{"formula": "C (Fd-3m, diamond, 298.15 K)", "source": "measured", "heat capacity [J/(mol K)]": 6.061}
{"formula": "ThC1.93 (302.3 K)", "source": "measured", "heat capacity [J/(mol K)]": 57.11}
{"formula": "SiO2 (α-cristobalite)", "source": "measured", "heat capacity [J/(mol K)]": 44.2}
{"formula": "Zr (hexagonal, 298 K)", "source": "measured", "heat capacity [J/(mol K)]": 25.6}